Experiments find that Si ((111) face, epitaxial hexagonal ErSi2, with ErSi2) has a Schottky barrier for holes of 0.74 eV.

Experiments find that CdTe (p-type, Br2-methanol-etched surface, with Ni) has a Schottky barrier for holes of 0.65 eV.

Experiments find that Hg0.68Cd0.32Te (p-type, with Cr) has a Schottky barrier for holes of 0.225 eV.

Experiment gives InAs (interface Fermi level relative to valence band maximum, with Au) a Schottky barrier for holes of 0.47 eV.

Experiments find that Si (typical value, p-type, with Al) has a Schottky barrier for holes of 0.58 eV.

Experiments find that GaN (p-type, with WSiN) has a Schottky barrier for holes of 0.8 eV.

Experiment gives Si (with Mo, 300 K) a Schottky barrier for holes of 0.42 eV.

Experiment gives GaAs (film, (100) face, p-type, MBE-grown, clean As-decapped surface, Fermi level above valence band edge after 10-20 A Al, with Al) a Schottky barrier for holes of 0.8 eV.

Experiment gives GaAs ((100) face, p-type, with Cr) a Schottky barrier for holes of 0.56 eV.

Experiment gives Si (no dopant segregation, with NiSi) a Schottky barrier for holes of 0.46 eV.

Experiments find that SiC (P63mc, (0001) face, 4H, p-type, contact not annealed, with Au) has a Schottky barrier for holes of 1.57 eV.

Experiment gives Si (p-type, with Ag) a Schottky barrier for holes of 0.43 eV.

Experiments find that Si (p-type Si, thermally evaporated contact, with ErSi2) has a Schottky barrier for holes of 0.76 eV.

Experiment gives Ge (interface Fermi level relative to valence band maximum, with Au) a Schottky barrier for holes of 0.07 eV.

Experiments find that CdTe (interface Fermi level relative to valence-band maximum, with Au) has a Schottky barrier for holes of 0.73 eV.

Experiments find that HfO2 (film, valence band top relative to Pt Fermi level, with Pt) has a Schottky barrier for holes of 2.8 eV.

Experiment gives Si (p-type Si, with TaSi2) a Schottky barrier for holes of 0.715 eV.

Experiments find that SiC (P63mc, 6H, p-type, annealed at 500-900 C, with CoSi2) has a Schottky barrier for holes of 1.9 eV.

Experiment gives Si (approximate, hole injection from Al contact on etched high-resistivity n-type wafer, with Al) a Schottky barrier for holes of 0.55 eV.

Experiment gives Si (p-type Si, polycrystalline hexagonal silicide, with GdSi2) a Schottky barrier for holes of 0.71 eV.

Experiments find that GaN (p-type, ion sputtered and annealed, with Pt) has a Schottky barrier for holes of 0.92 eV.

Experiments find that Si ((111) face, p-type Si, polycrystalline metal, with Mn) has a Schottky barrier for holes of 0.85 eV.

Experiments find that C (Fd-3m, diamond, early work, conflicting values reported, with Au) has a Schottky barrier for holes of 1.73 eV.

Experiments find that GaAs (interface Fermi level relative to valence band maximum, with Al) has a Schottky barrier for holes of 0.62 eV.